Reported measurements

In the laboratory, Cr3C2 (liquid metal, nonreactive, approximate value, with Cu, 1373 K) shows a work of adhesion of 2.2 J/m².
According to lab measurements, C ((111) face, diamond, liquid metal, polished face, roughness Ra 0.010 um, with Cu, 1373 K) has a work of adhesion of 0.344 J/m².
In the laboratory, SiC (ceramic, liquid metal with 4.8 at% Si, reaction-bonded SiC, with Ag, 1283 K) shows a work of adhesion of 0.31 J/m².
According to lab measurements, ZrB2 (liquid metal, argon, with Fe) has a work of adhesion of 1.41 J/m².
According to lab measurements, C (graphite, liquid metal, with Sb, 1173 K) has a work of adhesion of 0.08 J/m².
According to lab measurements, Be2C (ceramic, liquid Si, helium atmosphere, with Si, 1723 K) has a work of adhesion of 1.1 J/m².
In the laboratory, Cu (liquid metal, 200 K above melting, no ultrasound, with Pb) shows a work of adhesion of 0.788 J/m².
According to lab measurements, Ti2O3 (liquid metal, from contact angle, with Cu, 1423 K) has a work of adhesion of 0.74 J/m².
According to lab measurements, BN (F-43m, polycrystal, cubic, liquid metal, high pressure high temperature contact, from solidified droplets, with Fe) has a work of adhesion of 0.812 J/m².
In the laboratory, Al2O3 (polycrystal, solid metal, sintered at 450 C in H2, with Cu) shows a work of adhesion of 0.815 J/m².
According to lab measurements, SiO2 (liquid metal, in high vacuum, with Al, 1073 K) has a work of adhesion of 0.844 J/m².
According to lab measurements, C ((111) face, diamond, liquid metal, face roughness Ra 0.051 um, with Sn, 1373 K) has a work of adhesion of 0.066 J/m².
In the laboratory, Al2O3 (liquid metal containing dissolved oxygen, with Cu) shows a work of adhesion of 0.785 J/m².
According to lab measurements, Al2O3 (sapphire, liquid metal, in vacuum, with Ni, 1773 K) has a work of adhesion of 1.39 J/m².
According to lab measurements, Ta (film, solid Cu on PVD Ta liner, with Cu) has a work of adhesion of 2.17 J/m².
In the laboratory, C (Fd-3m, diamond, liquid metal, with Au, 1373 K) shows a work of adhesion of 0.12 J/m².
According to lab measurements, Al2O3 (liquid metal, at metal's melting point, with Fe) has a work of adhesion of 1.205 J/m².
In the laboratory, TiO1.14 (liquid metal, with Cu, 1423 K) shows a work of adhesion of 1.46 J/m².
According to lab measurements, TiB2 (liquid metal, in argon, with Ni) has a work of adhesion of 2.22 J/m².
According to lab measurements, TiO2 ((110) face, solid metal particles, ultrahigh vacuum, with Au) has a work of adhesion of 0.71 J/m².
According to lab measurements, SiC (liquid metal, with Ge, 1503 K) has a work of adhesion of 0.258 J/m².
In the laboratory, C (diamond, liquid alloy, with Cu0.94Cr0.06, 1423 K) shows a work of adhesion of 2.66 J/m².
In the laboratory, C (diamond, liquid metal, with Sn, 1073 K) shows a work of adhesion of 0.26 J/m².